{"formula": "ZnS (polycrystal, at 8000 nm)", "source": "measured", "refractive index": 2.2212}
{"formula": "CaBa(CO3)2 (at 589 nm, alstonite, greatest principal value)", "source": "measured", "refractive index": 1.673}
{"formula": "Al(OH)Si2O5(H2O)2 (at 589 nm, greatest principal value)", "source": "measured", "refractive index": 1.588}
{"formula": "CaF2 (at 589.2 nm, synthetic, 288 K)", "source": "measured", "refractive index": 1.4339}
{"formula": "CaBa(CO3)2 (at 589 nm, alstonite, least principal value)", "source": "measured", "refractive index": 1.5261}
{"formula": "Cu3Cd2(OH)6(SO4)2(H2O)4 (at 589 nm, middle principal value)", "source": "measured", "refractive index": 1.762}
{"formula": "TiO2 (film, at 530 nm, evaporated from Ti3O5, substrate 350 C)", "source": "measured", "refractive index": 2.38}
{"formula": "GaP (film, at 550 nm, evaporated layer)", "source": "measured", "refractive index": 3.44}
{"formula": "Ca(UO2)2V2O8(H2O)4 (at 589 nm, tyuyamunite, greatest principal value)", "source": "measured", "refractive index": 1.97}
{"formula": "KAl3Si3O10(OH)2 (at 631.6 nm, muscovite, fast ray, thin mica sheet, in the basal plane)", "source": "measured", "refractive index": 1.593}
{"formula": "Sm4(SiO4)3 (at 589 nm, least principal value)", "source": "measured", "refractive index": 1.84}
{"formula": "KI (at 500 nm)", "source": "measured", "refractive index": 1.673}
{"formula": "Hg2Cl2 (at 589 nm, along c, 298 K)", "source": "measured", "refractive index": 2.656}
{"formula": "C (Fd-3m, at 600 nm, diamond, read from a plotted curve)", "source": "measured", "refractive index": 2.41}
{"formula": "Ca(PO3)2 (at 589 nm, β, greatest principal value)", "source": "measured", "refractive index": 1.596}
{"formula": "B6P (R-3m, at 589 nm, in the basal plane, 300 K)", "source": "measured", "refractive index": 2.8}
{"formula": "Al2SiO4F2 (at 589 nm, topaz)", "source": "measured", "refractive index": 1.62}
{"formula": "LiInS2 (at 600 nm, along b)", "source": "measured", "refractive index": 2.2011}
{"formula": "CdHg(SCN)4 (at 530 nm, along c, 300 K)", "source": "measured", "refractive index": 1.792}
{"formula": "CaAl2O4 (P21/c, at 589 nm, monoclinic, least principal value)", "source": "measured", "refractive index": 1.641}
{"formula": "Al2O3 (amorphous, film, at 632.8 nm, MOCVD single layer, 88.7% dense)", "source": "measured", "refractive index": 1.59}
{"formula": "Na3Ce2(CO3)4F (at 589 nm, along c)", "source": "measured", "refractive index": 1.542}
{"formula": "KCl (Fm-3m, at 627.84 nm, rock-salt, 288 K)", "source": "measured", "refractive index": 1.4885}
{"formula": "(NH4)2MgH2(PO4)2(H2O)4 (Pbca, at 589 nm, schertelite, greatest principal value)", "source": "measured", "refractive index": 1.523}
{"formula": "Na5P3O10 (at 589 nm, α, middle principal value)", "source": "measured", "refractive index": 1.478}
{"formula": "LiNO3(H2O)3 (at 589 nm, least principal value)", "source": "measured", "refractive index": 1.365}
{"formula": "Sb2S3 (at 762 nm, stibnite, least principal value)", "source": "measured", "refractive index": 3.194}
{"formula": "Mg3(PO4)2(H2O)8 (P21/c, at 589 nm, bobierrite, middle principal value)", "source": "measured", "refractive index": 1.52}
{"formula": "In2Cl3 (greatest principal value)", "source": "measured", "refractive index": 1.718}
{"formula": "LiB3O5 (at 355 nm, middle principal value, 293 K)", "source": "measured", "refractive index": 1.627}
{"formula": "TiO2 (P42/mnm, powder, rutile, white pigment, average index)", "source": "measured", "refractive index": 2.76}
{"formula": "SiO2 (at 589 nm, quartz, single value for birefringent mineral)", "source": "measured", "refractive index": 1.547}